Measured properties

GaN (Fm-3m, rock-salt, high-pressure phase, zero-pressure value) was studied experimentally, and its bulk modulus equals 248 GPa.